{"formula": "Pb0.99Mn0.01Te (film, liquid-helium temperature, from magneto-optical band parameters)", "source": "measured", "band gap [eV]": 0.2}
{"formula": "Si (cubic, 300 K)", "source": "measured", "band gap [eV]": 1.1}
{"formula": "Bi2Se3", "source": "measured", "band gap [eV]": 0.3}
{"formula": "K0.66Sn4.82Bi11.18Se22 (monoclinic, approximate)", "source": "measured", "band gap [eV]": 0.1}
{"formula": "BiOBr", "source": "measured", "band gap [eV]": 2.8}
{"formula": "Si (thermal gap, approximate, from data above 300 °C, intrinsic carrier density slope)", "source": "measured", "band gap [eV]": 1.1}
{"formula": "AlN (P63mc, wurtzite, direct, approximate)", "source": "measured", "band gap [eV]": 6.0}
{"formula": "AlN (P63mc, wurtzite, direct; from excitonic edge, assuming 75 meV exciton binding energy, optical absorption, 300 K)", "source": "measured", "band gap [eV]": 6.3}
{"formula": "AgTlS2", "source": "measured", "band gap [eV]": 1.1}
{"formula": "InSe (0 K)", "source": "measured", "band gap [eV]": 1.3}
{"formula": "CdI2", "source": "measured", "band gap [eV]": 3.5}
{"formula": "SiC (P63mc, 6H)", "source": "measured", "band gap [eV]": 3.0}
{"formula": "VO2 (monoclinic, semiconducting phase below 67 C)", "source": "measured", "band gap [eV]": 0.7}
{"formula": "AlAs (F-43m, zincblende, indirect, 298 K)", "source": "measured", "band gap [eV]": 2.2}
{"formula": "Fe2O3 (R-3c, hematite, indirect, approximate)", "source": "measured", "band gap [eV]": 2.2}
{"formula": "AlSb (F-43m, zincblende, extrapolated to 0 K, electrical measurements, 0 K)", "source": "measured", "band gap [eV]": 1.6}
{"formula": "InP", "source": "measured", "band gap [eV]": 1.2}
{"formula": "GaN (P63mc, wurtzite, direct, 0 K)", "source": "measured", "band gap [eV]": 3.5}
{"formula": "Ca3La2Sn3S12 (hexagonal)", "source": "measured", "band gap [eV]": 1.4}
{"formula": "GaAs (0 K value from Varshni fit, 0 K)", "source": "measured", "band gap [eV]": 1.5}
{"formula": "MnO", "source": "measured", "band gap [eV]": 4.1}
{"formula": "SiC (6H, 298 K)", "source": "measured", "band gap [eV]": 2.9}
{"formula": "Te (trigonal, direct, 300 K)", "source": "measured", "band gap [eV]": 0.3}
{"formula": "Y2O3 (Eu-activated phosphor)", "source": "measured", "band gap [eV]": 5.6}
{"formula": "Cu2O (series limit, low temperature, exciton absorption series)", "source": "measured", "band gap [eV]": 2.2}
{"formula": "AlP (indirect, extrapolated to 0 K, 0 K)", "source": "measured", "band gap [eV]": 2.5}
{"formula": "La2NiO4", "source": "measured", "band gap [eV]": 4.0}
{"formula": "PbS (bulk value)", "source": "measured", "band gap [eV]": 0.4}
{"formula": "Ga0.5In0.5P (film, highest value, grown at 750 C and V/III 60, photoluminescence)", "source": "measured", "band gap [eV]": 1.9}
{"formula": "Ba23Ga8Sb2Se38 (orthorhombic)", "source": "measured", "band gap [eV]": 2.3}
{"formula": "ZnSnAs2 (high-temperature, approximate, 298 K)", "source": "measured", "band gap [eV]": 0.7}
{"formula": "Rb2Fe4Se5 (I4/m, iron-vacancy-ordered 245, direct, optical conductivity)", "source": "measured", "band gap [eV]": 0.5}